Experimental results

- Mn3SnC (cubic, low temperature, longer bonds, 0.67 of distribution, for Mn-Sn): bond length (lab-measured) 2.869 Å
- CaAl2Si2O8 (anorthite, mean of four bonds, tetrahedral Al site m000, for Al-O): bond length (lab-measured) 1.749 Å